Take the band gap of BaMg3SiN4 to be around 4.0 eV. For Mg0.27Zn0.73O, Eg = 3.92 eV.